As measured, Si (Fd-3m, diamond cubic, 298 K) is found to have a Young's modulus of 179 GPa.
Ti (polycrystal, isostatically pressed and sintered powder, 95-98% dense, 298 K) was studied experimentally, and its Young's modulus equals 93 GPa.
As measured, Zn (hcp) is found to have a Young's modulus of 104 GPa.
As measured, SiC (whisker, typical value) is found to have a Young's modulus of 450 GPa.
As measured, Pd77.5Cu6Si16.5 (amorphous) is found to have a Young's modulus of 94 GPa.
As measured, C (amorphous, film, a-C, sputtered, 25% sp3) is found to have a Young's modulus of 140 GPa.
As measured, TiB2 (hexagonal) is found to have a Young's modulus of 530 GPa.
As measured, Si3N4 (ceramic, hot-pressed, typical value) is found to have a Young's modulus of 290 GPa.
Ni (Fm-3m, A1 (fcc)) was studied experimentally, and its Young's modulus equals 220 GPa.
As measured, Y (P63/mmc, hcp, production-grade metal) is found to have a Young's modulus of 66 GPa.
Al2O3 (298 K) was studied experimentally, and its Young's modulus equals 340 GPa.
CuZn (polycrystal, bcc) was studied experimentally, and its Young's modulus equals 98 GPa.
As measured, ZrSi2 (293 K) is found to have a Young's modulus of 263 GPa.
As measured, BN (P63/mmc, ceramic, h-BN, hot isostatically pressed, 0.1 mass% B2O3, density 2.2 g/cm3, 298 K) is found to have a Young's modulus of 32 GPa.
As measured, Ti0.512Al0.483Cr0.005 (TiAl alloy with 0.5% Cr) is found to have a Young's modulus of 175 GPa.
As measured, Cu is found to have a Young's modulus of 117 GPa.
As measured, Pd0.795Rh0.205 (298 K) is found to have a Young's modulus of 173 GPa.
Y2O3 (ceramic) was studied experimentally, and its Young's modulus equals 176 GPa.
Si (bulk value, along [110], 298 K) was studied experimentally, and its Young's modulus equals 169 GPa.
TaBe11 (polycrystal, pressed, 98.6% dense, 1643 K) was studied experimentally, and its Young's modulus equals 90 GPa.
As measured, Zn (298 K) is found to have a Young's modulus of 92 GPa.
Cu (film, free-standing film) was studied experimentally, and its Young's modulus equals 98 GPa.
W (along [111]) was studied experimentally, and its Young's modulus equals 408 GPa.
As measured, Mo (bcc) is found to have a Young's modulus of 350 GPa.